Experiment gives Na2CuP1.5As0.5O7 (C2/c, powder, shortest Na-O distance, for Na-O, 298 K) a bond length of 2.322 Å.
Experiments find that S (orthorhombic, within S8 molecule, for S-S) has a bond length of 2.059 Å.
Experiment gives WCl3 ((W6Cl12)Cl6 cluster, within W6 octahedron, for W-W) a bond length of 2.92 Å.
Experiment gives Tl2Mo9S11 (R-3, shortest Mo-S, for Mo-S) a bond length of 2.399 Å.
Experiments find that Y3Al5O12 (Ia-3d, garnet, dodecahedral site, shorter of two distances, for Y-O) has a bond length of 2.303 Å.
Experiment gives Y2Mo2O7 (Fd-3m, pyrochlore, Mo-O1 pair, average structure, for Mo-O, 300 K) a bond length of 2.018 Å.
Experiment gives K2Hg(SCN)4 (monoclinic, for Hg-S) a bond length of 2.54 Å.
Experiments find that Cs7O (P-6m2, mean, Cs coordinated by three O, for Cs-O) has a bond length of 2.95 Å.
Experiment gives NbS2Cl2 (monoclinic, for Nb-Nb) a bond length of 2.9 Å.
Experiments find that InS (for In-In) has a bond length of 2.82 Å.
Experiment gives MnF4 (ZrCl4 type, shortest of the inequivalent bonds, for Mn-F) a bond length of 1.7 Å.
Experiment gives NiSO4(H2O) (mean of six in MeO6 octahedron, for Ni-O) a bond length of 2.05 Å.
Experiments find that Mg(NH2)2 (tetrahedral metal coordination, for Mg-N) has a bond length of 2.084 Å.
Experiment gives Ba1.14Mo8O16 (triclinic, Mo(2)-O(1), regular clusters, for Mo-O) a bond length of 2.053 Å.
Experiment gives H2Ta6Cl18(H2O)6 (bridging Cl, for Ta-Cl) a bond length of 2.41 Å.
Experiments find that Cd0.74Zn1.76Fe(P2O7)2 (C2221, mean of FeO6 octahedron, for Fe-O) has a bond length of 2.02 Å.
Experiments find that Cu3Au (cubic, ordered, for Cu-Au) has a bond length of 2.65 Å.
Experiment gives HoCo2Si2 (I4/mmm, ThCr2Si2 type, for Si-Si) a bond length of 2.49 Å.
Experiment gives ReCl4 (shortest (terminal) of three M-X distances in the MX6 octahedron, for Re-Cl) a bond length of 2.26 Å.
Experiments find that LaSb (Fm-3m, NaCl type (B1), for La-Sb) has a bond length of 3.245 Å.
Experiment gives Nd0.8Sr0.2Mn0.9Co0.1O3 (Pnma, powder, orthorhombic perovskite, mixed Mn/Co site to O2, mean, sol-gel sample, for Mn-O) a bond length of 1.968 Å.
Experiment gives Sr10(PO4)5.5(BO4)0.5(BO2) (apatite-related, within linear metaborate BO2 group, for B-O) a bond length of 1.284 Å.
Experiment gives Ac (for Ac-Ac, 298 K) a bond length of 3.755 Å.
Experiments find that Cs2Mo6Se6 (P63/m, Tl2Mo6Se6 type, within Mo3 triangle, for Mo-Mo) has a bond length of 2.65 Å.
Experiments find that HfS2 (CdX2 type, for Hf-S) has a bond length of 2.56 Å.
Experiments find that LiIO3 (three equal bonds, for I-O) has a bond length of 1.81 Å.
Experiments find that PtBi (NiAs type, for Pt-Bi) has a bond length of 2.84 Å.
Experiments find that Pu5Ir3 (I4/mcm, W5Si3 type, for Pu-Pu) has a bond length of 2.81 Å.
Experiment gives ZnO (P63mc, wurtzite, for Zn-O) a bond length of 1.974 Å.
Experiment gives Mg(PO2Cl2)2(POCl3)2 (P-1, Mg-O(6), O of PO2Cl2 group, for Mg-O) a bond length of 2.01 Å.
Experiments find that TiO2 (P42/mnm, rutile, equatorial bond, for Ti-O) has a bond length of 1.946 Å.
Experiments find that Ta3SBr7 (Cm, within Ta3 cluster, longer edge, for Ta-Ta) has a bond length of 2.864 Å.